{"formula": "YbNi2B2C (I4/mmm, 298 K)", "source": "lab-measured", "unit cell": "a = 3.478 Å"}
{"formula": "PbFe12O19 (P63/mmc, magnetoplumbite (M-type), 298 K)", "source": "lab-measured", "unit cell": "a = 5.877 Å, c = 23.02 Å"}
{"formula": "TiN0.8C0.2 (Fm-3m, NaCl type (B1))", "source": "lab-measured", "unit cell": "a = 4.24 Å"}
{"formula": "Sm6WO12 (cubic)", "source": "lab-measured", "unit cell": "a = 10.8 Å"}
{"formula": "GaAs (F-43m, zincblende, 298 K)", "source": "lab-measured", "unit cell": "a = 5.66 Å"}
{"formula": "Ca9.42Sr0.18H0.8(PO4)6(OH)2 (P63/m, apatite)", "source": "lab-measured", "unit cell": "a = 9.392 Å, c = 6.89 Å"}
{"formula": "Cu45Ni29Sb26 (Fm-3m, Cu2MnAl type)", "source": "lab-measured", "unit cell": "a = 5.869 Å"}
{"formula": "ZnIn2S4 (polytype II_b)", "source": "lab-measured", "unit cell": "c = 24.68 Å"}
{"formula": "Mo2B5", "source": "lab-measured", "unit cell": "a = 3.012 Å, c = 20.937 Å"}
{"formula": "ErNi5Ge3 (YNi5Si3 type)", "source": "lab-measured", "unit cell": "a = 19.03 Å, b = 3.848 Å, c = 6.784 Å"}
{"formula": "NbBr4 (orthorhombic)", "source": "lab-measured", "unit cell": "b = 9.31 Å"}
{"formula": "Pd7Se4 (annealed at 405 C)", "source": "lab-measured", "unit cell": "a = 5.381 Å, b = 6.873 Å, c = 10.172 Å"}
{"formula": "HgBa2Ca3Cu4O10", "source": "lab-measured", "unit cell": "a = 3.854 Å, c = 19.008 Å"}
{"formula": "La6PdGe2S14 (monoclinic, 173 K)", "source": "lab-measured", "unit cell": "a = 10.226 Å, b = 5.838 Å, c = 10.32 Å"}
{"formula": "FeO (Fm-3m, NaCl structure)", "source": "lab-measured", "unit cell": "a = 4.31 Å"}
{"formula": "Pu (α, 293 K)", "source": "lab-measured", "unit cell": "a = 6.182 Å, b = 4.822 Å, c = 10.964 Å"}
{"formula": "FeSb2 (loellingite, 298 K)", "source": "lab-measured", "unit cell": "b = 6.538 Å"}
{"formula": "Sm2Fe23B3 (I-43d, 298 K)", "source": "lab-measured", "unit cell": "a = 14.06 Å"}
{"formula": "NiSe (mäkinenite, millerite type)", "source": "lab-measured", "unit cell": "a = 10.01 Å"}
{"formula": "BaS3 (oP16)", "source": "lab-measured", "unit cell": "a = 8.34 Å, b = 9.66 Å, c = 4.83 Å"}
{"formula": "Sb2Te3 (rhombohedral, 298 K)", "source": "lab-measured", "unit cell": "a = 4.264 Å, c = 30.458 Å"}
{"formula": "KAlSi3O8 (orthoclase)", "source": "lab-measured", "unit cell": "a = 8.562 Å, b = 12.996 Å, c = 7.193 Å"}
{"formula": "MnCe3GaS7 (P63)", "source": "lab-measured", "unit cell": "a = 10.1 Å, c = 6.07 Å"}
{"formula": "LiAl(SiO3)2 (β-spodumene, 298 K)", "source": "lab-measured", "unit cell": "a = 7.533 Å, c = 9.154 Å"}